Laboratory data

composition	magnetic order (measured)
HoB12	antiferromagnetic